Values from experiment

formula & method & unit cell \\
\hline
RbBi3S5 (non-standard setting Pmnn) & experiment & a = 4.161 Å, b = 12.902 Å, c = 18.478 Å \\
RbBr (Fm-3m, rock salt) & experiment & a = 6.88 Å \\
NaH (Fm-3m, rocksalt) & experiment & a = 4.872 Å \\
EuP5O14 (type I) & experiment & a = 12.93 Å, b = 8.93 Å, c = 8.751 Å \\
Ca0.8CuO1.93 (powder, monoclinic) & experiment & a = 10.946 Å \\
LiCoO2 & experiment & a = 2.815 Å, c = 14.05 Å \\
YBa2Cu3O7 (oxygen-deficient, site occupancies sum to about O6.7) & experiment & a = 3.885 Å, b = 3.829 Å, c = 11.693 Å \\
Cu2In (P63/mmc, Ni2In type) & experiment & a = 4.278 Å, c = 5.249 Å \\
Cu2FeSnS4 (tetragonal (stannite)) & experiment & a = 5.443 Å \\
KNdSiS4 (monoclinic) & experiment & a = 6.471 Å, b = 6.598 Å, c = 8.645 Å \\
Ti8S9 (R-3m) & experiment & a = 3.425 Å \\
Ca1.04Na3.50K0.57Al6.22Si11.78O36(H2O)15.03 (levyne) & experiment & a = 13.426 Å, c = 22.686 Å \\